Reported measurements

Task: give the experimental result for PbCO3 (cerussite, 298 K).
Answer: formation enthalpy -702.7 kJ/mol

Q: What formation enthalpy has been measured for NiSO4(H2O)7 (298 K)?
A: -2983 kJ/mol.